Experimental results

NH4CoF3 (perovskite, cubic or pseudocubic cell) was studied experimentally, and its unit cell equals a = 4.13 Å. NaCa16Si23AlO60(OH)8(H2O)14 (gyrolite) was studied experimentally, and its unit cell equals a = 9.74 Å, b = 9.74 Å, c = 22.4 Å. BaFe0.5Nb0.5O3 (perovskite, cubic or pseudocubic cell) was studied experimentally, and its unit cell equals a = 4.06 Å. Ba0.9Sr0.1Fe2O4 (orthorhombic) was studied experimentally, and its unit cell equals a = 18.96 Å, b = 5.38 Å, c = 8.46 Å.